Laboratory data

composition	melting point (measured) [K]
Cr5Si3	1920
ZrO2 (β)	2950
Al2S3 (P63mc, wurtzite)	1400
NaF	1296
Al2O3	2320
NOF (solid)	141
Ta9Si2	2783
Ag2SnTe3 (melting or peritectic decomposition)	588